composition, source, thermal conductivity [W/(m K)]
"LiYF4 (I41/a, scheelite, along c, 300 K)", experimental, 7.2
"CaF2 (Fm-3m, fluorite, 373 K)", experimental, 7.991
"SiC (ceramic, hot-pressed, typical value, 873 K)", experimental, 51
NaCl (273 K), experimental, 6.99
GeTe, experimental, 4.4
"CaSO4 (anhydrite, k11 tensor component, 298 K)", experimental, 5.6
"GaP (cubic, 298 K)", experimental, 75.2
"Li (bcc, 298 K)", experimental, 85
"Pb (very pure, 573 K)", experimental, 33
"Ba8Ga16.9Sn19.8Ge9.3 (clathrate-VIII, 298 K)", experimental, 1.2
SiC (298 K), experimental, 67.4
"Zn (P63/mmc, hcp, 291 K)", experimental, 113
"Pb0.96Cd0.04Se (5.9e+19 carriers per cm³, face-centred cubic, lattice part, n-type, 1% Sb-doped, 298 K)", experimental, 1.47
"WSe2 (film, turbostratically disordered layered film, lowest value obtained, along c)", experimental, 0.03
"Ti (α (hcp), 300 K)", experimental, 22
"Sr3AlSb3 (Cmce, lattice part, 1000 K)", experimental, 0.5
"UO2 (typical value, 373.2 K)", experimental, 7.5
TaC (2003 K), experimental, 22
"Ti3Si0.5Ge0.5C2 (lattice part, Wiedemann-Franz electronic part subtracted, 298 K)", experimental, 1
"Cu3SbSe4 (total thermal conductivity, 673 K)", experimental, 1.03
"Yb0.35Co4Sb12 (Im-3, polycrystal, skutterudite, n-type, ball-milled and hot-pressed, 200-500 nm grains, 298 K)", experimental, 2.7
"Al69.4Pd21.2Re9.4 (icosahedral quasicrystal, 298 K)", experimental, 1.2
"Au (fcc, 273 K)", experimental, 311
"SiO2 (quartz, in the basal plane, 366.5 K)", experimental, 4.2
"Si (adamantine, 298 K)", experimental, 156
Nb (200 K), experimental, 52.6
W (1200 K), experimental, 112
"SiO2 (amorphous, 513 K)", experimental, 1.52
"Pb0.98Na0.02Te(MgTe)0.04 (lattice part, 923 K)", experimental, 0.68
"SiC (polycrystal, dense; approximate, 973 K)", experimental, 100
Au (873 K), experimental, 287
Sn (83 K), experimental, 79.5